Table 9. Bandgap of some solids
Material	$E_g$ (eV)
LiLu(MoO₄)₂	3.58
Lu₂Fe₃Si₅	0